{"formula": "K2Ce(NO3)5(H2O)2 (Fdd2, shortest of several, for K-O)", "source": "experimental", "bond length [Å]": 2.749}
{"formula": "La0.8Ca0.15Ag0.05MnO3 (Pnma, ceramic, orthorhombic perovskite, mean Mn-O distance, for Mn-O)", "source": "experimental", "bond length [Å]": 1.966}
{"formula": "NH4Cl (NaCl type, higher-temperature form, for N-Cl)", "source": "experimental", "bond length [Å]": 3.27}
{"formula": "SrRuO3 (short in-plane Ru-O(1) bond, for Ru-O)", "source": "experimental", "bond length [Å]": 1.9809}
{"formula": "LiAs (within As spiral chains, for As-As)", "source": "experimental", "bond length [Å]": 2.46}
{"formula": "VO2 (rutile type, the four equal bonds of the octahedron, for V-O)", "source": "experimental", "bond length [Å]": 1.921}
{"formula": "Cs2(Co(H2O)6)3(HPO3)4 (C2/m, mean over the coordination polyhedron, for Cs-O)", "source": "experimental", "bond length [Å]": 3.456}
{"formula": "CsHSeO4 (Se-OH bond, to hydroxyl oxygen, for Se-O)", "source": "experimental", "bond length [Å]": 1.711}
{"formula": "Y2(Pt(CN)4)3(H2O)21 (Pbcn, intra-chain Pt-Pt stacking distance, for Pt-Pt)", "source": "experimental", "bond length [Å]": 3.18}
{"formula": "NbCl5 (terminal equatorial bond, dimeric solid, for Nb-Cl)", "source": "experimental", "bond length [Å]": 2.25}
{"formula": "VCl3(H2O)6 (P21/c, for V-Cl)", "source": "experimental", "bond length [Å]": 2.361}
{"formula": "Ne (solid, given as atomic diameter in crystal, for Ne-Ne)", "source": "experimental", "bond length [Å]": 3.2}